Laboratory data

As measured, NaCl (average of several values, 298 K) is found to have a bulk modulus of 23.85 GPa.
As measured, C (Fd-3m, diamond, adiabatic) is found to have a bulk modulus of 445 GPa.
Ce0.8Sm0.2O1.9 (Fm-3m, powder, fluorite) was studied experimentally, and its bulk modulus equals 258 GPa.
As measured, MgO (Fm-3m, polycrystal, periclase, adiabatic, polycrystalline average, 298 K) is found to have a bulk modulus of 164 GPa.
LiCl (Fm-3m, NaCl structure, Murnaghan fit to 45 kbar) was studied experimentally, and its bulk modulus equals 31.85 GPa.
As measured, Mg2SiO4 (Pnma, polycrystal, α (olivine), adiabatic, 298 K) is found to have a bulk modulus of 127.5 GPa.
As measured, GaAs (300 K) is found to have a bulk modulus of 74.9 GPa.
NaCl (Fm-3m, halite) was studied experimentally, and its bulk modulus equals 24.8 GPa.
MgSiO3 (perovskite, isothermal, converted from adiabatic, 298 K) was studied experimentally, and its bulk modulus equals 261 GPa.
As measured, LiF (from single-crystal elastic constants, 293 K) is found to have a bulk modulus of 62.2 GPa.
CdF2 (Fm-3m, fluorite, isothermal, 295 K) was studied experimentally, and its bulk modulus equals 100.53 GPa.
As measured, Ta (298 K) is found to have a bulk modulus of 196 GPa.
As measured, AlN (P63mc) is found to have a bulk modulus of 205 GPa.
Al2BeO4 (chrysoberyl, isothermal, pressure derivative assumed 4) was studied experimentally, and its bulk modulus equals 242 GPa.
Al2O3 (ceramic, 99.5% alumina with aluminosilicate glass, density 3.89 g/cm3) was studied experimentally, and its bulk modulus equals 231.7 GPa.
Ar (solid) was studied experimentally, and its bulk modulus equals 2.83 GPa.